Measurements on Al2O3 (ceramic, sintered, 99.8% pure, density 3.82 g/cm3) yield a Vickers hardness of 1662 kgf/mm². By experiment, one obtains for TiN (Fm-3m, NaCl type, load 30 kgf) a Vickers hardness of 2450 kgf/mm². Measurements on NbC (fcc, 50 g load) yield a Vickers hardness of 2055 kgf/mm². By experiment, one obtains for Au (electrolytically polished) a Vickers hardness of 20 kgf/mm². By experiment, one obtains for TiN a Vickers hardness of 3000 kgf/mm². Measurements on Si3N4 (ceramic) yield a Vickers hardness of 2500 kgf/mm². Measurements on Pt0.552Rh0.448 (annealed) yield a Vickers hardness of 102 kgf/mm². By experiment, one obtains for C (amorphous, vitreous (glassy) carbon, heat-treated to 3000 C, density 1.42 g/cm3 with closed nanopores, 298 K) a Vickers hardness of 230 kgf/mm². Measurements on Co73Si15B12 (amorphous) yield a Vickers hardness of 910 kgf/mm². By experiment, one obtains for FeO(OH) (goethite, coarsely crystalline) a Vickers hardness of 803 kgf/mm². By experiment, one obtains for Mg3Si4O10(OH)2 (talc, approximate, rounded value) a Vickers hardness of 10 kgf/mm². Measurements on FeAsS (arsenopyrite) yield a Vickers hardness of 1094 kgf/mm². Measurements on C (diamond, HV 1 (1 kgf load)) yield a Vickers hardness of 10000 kgf/mm². Measurements on NiTe2 (polycrystal, melonite, 30 g load, mean, natural fine-grained aggregate) yield a Vickers hardness of 63.1 kgf/mm². Measurements on W0.16NbMoTa (Im-3m, polycrystal, bcc, as-deposited by laser cladding, contains gas pores) yield a Vickers hardness of 476 kgf/mm². By experiment, one obtains for Si3N4 a Vickers hardness of 1720 kgf/mm². By experiment, one obtains for TiC (film, 50 g load, C/Ti ratio 0.8-0.95) a Vickers hardness of 2670 kgf/mm². Measurements on Au (native mineral) yield a Vickers hardness of 51 kgf/mm². By experiment, one obtains for SiO2 (amorphous, fused silica, load about 100 g) a Vickers hardness of 710 kgf/mm². Measurements on TiN (Fm-3m, rocksalt, HV 0.2) yield a Vickers hardness of 2450 kgf/mm². By experiment, one obtains for AgBi3S5 (C2/m, pavonite, 50 g load) a Vickers hardness of 188 kgf/mm². By experiment, one obtains for Pt (annealed) a Vickers hardness of 37 kgf/mm². By experiment, one obtains for Pt0.9675Ni0.0325 (polycrystal) a Vickers hardness of 65 kgf/mm². Measurements on SiC (ceramic, β, 2 kgf load, hot pressed) yield a Vickers hardness of 2550 kgf/mm². Measurements on HfC (50 kgf load) yield a Vickers hardness of 2600 kgf/mm². Measurements on ZnO (zincite, parallel to cleavage) yield a Vickers hardness of 304 kgf/mm². By experiment, one obtains for Ir (polycrystal, 99.9% wire and rod, annealed 1000 °C 30 min) a Vickers hardness of 500 kgf/mm². Measurements on Fe2Al5 (approximate value, HV0.5 load) yield a Vickers hardness of 1000 kgf/mm². Measurements on Pt0.912Pd0.088 (5 wt% Pd) yield a Vickers hardness of 70 kgf/mm². By experiment, one obtains for Mo a Vickers hardness of 290 kgf/mm². By experiment, one obtains for Au2.89Ag0.29Hg1.99 (P63/mmc, weishanite) a Vickers hardness of 50.5 kgf/mm². By experiment, one obtains for Sb2S3 (stibnite, natural mineral, mean) a Vickers hardness of 77 kgf/mm².